Experimental results

formula & method & activation energy of ionic conduction [kJ/mol] \\
\hline
Ce0.9Ca0.1O1.9 (10 mol% CaO doped, for O) & experiment & 88 \\
Li0.186La0.938ScO3 (ceramic, perovskite, analysed composition; nominal Li0.45La0.85ScO3, for Li) & experiment & 61 \\
LiAl11O17 (P63/mmc, beta alumina, high-temperature region, from Arrhenius fit of conductivity times T, for Li, 453 to 1073 K) & experiment & 35.8 \\
Li10(Ge0.5Sn0.5)P2S12 (LGPS type, for Li) & experiment & 24 \\